{"formula": "Cr18Mo42Ni40 (P-phase, Pbnm setting)", "source": "measured", "unit cell": "a = 9.07 Å, b = 16.98 Å, c = 4.75 Å"}